[experimental] CaWO4 (298 K): density = 6.1 g/cm³
[experimental] GaAs (4 K): density = 5.34 g/cm³
[experimental] H1.07Ti1.73O3.95(H2O)0.5 (powder, layered titanate): density = 2.4 g/cm³
[experimental] MoCl4 (P-31c, α): density = 3.192 g/cm³
[experimental] Na3AlAs2 (orthorhombic, calculated from lattice parameters): density = 2.8 g/cm³
[experimental] Mg2SiO4 (forsterite, specific gravity of mineral): density = 3.2 g/cm³
[experimental] Yb3Ge5 (Th3Pd5 type): density = 8.77 g/cm³
[experimental] Sb2O3 (powder, relative density of pigment): density = 5.7 g/cm³
[experimental] Ca3Fe2(OH)12 (hydroandradite, garnet): density = 2.784 g/cm³
[experimental] Ta (initial density of shock-wave sample, highest-density entry): density = 16.649 g/cm³
[experimental] FeTiO3 (R-3, ilmenite): density = 4.75 g/cm³
[experimental] NaTh2(PO4)3 (Cc, monoclinic): density = 5.435 g/cm³
[experimental] AlN (P63mc, wurtzite, 298 K): density = 3.3 g/cm³
[experimental] KFe4Si3O10(OH)2 (ferriannite): density = 3.454 g/cm³
[experimental] ErI3 (hexagonal, approximate): density = 5.5 g/cm³
[experimental] IrAs2 (P21/c, iridarsenite, calculated from X-ray cell): density = 10.9 g/cm³
[experimental] BaSnS2 (orthorhombic, experimental): density = 4.586 g/cm³
[experimental] MoB2 (hexagonal): density = 7.78 g/cm³
[experimental] Rh3Pb2Se2 (experimental density): density = 10.63 g/cm³
[experimental] Cu2O (Pn-3m, cuprite, from specific gravity): density = 6.14 g/cm³
[experimental] NaCo(H2O)2(BP2O8)(H2O) (hexagonal, calculated from X-ray cell): density = 2.742 g/cm³
[experimental] S (orthorhombic (rhombic)): density = 2.06 g/cm³
[experimental] Si (Fd-3m, diamond, 298 K): density = 2.328 g/cm³
[experimental] Gd (293 K): density = 7.85 g/cm³